Researchers measured AlN (HCP, first shock transition threshold) and found that its transition pressure is 23 GPa.
When ZnO (P63mc, wurtzite, to rock salt, onset on increasing pressure, large hysteresis, 298 K) is measured, the transition pressure is 6.5 GPa.